Laboratory data

compound	bulk modulus (experimental) [GPa]
NH4BF4	15.7